Li3AlP2 possesses a gap of approximately 2.75 eV. What is the gap of Li2Pd3B? It has none, as it is a metal.